Laboratory data

According to lab measurements, Th (α, 298 K) has a heat capacity of 6.53 cal/(mol K).